Measured properties

ZrF4 by measurement -> formation enthalpy -1861.9 kJ/mol
TaN (298 K) by measurement -> formation enthalpy -252 kJ/mol
Eu2O3 (Ia-3, cubic D5_3, 298.15 K) by measurement -> formation enthalpy -1662.7 kJ/mol
BeSeO4 (298 K) by measurement -> formation enthalpy -892.4 kJ/mol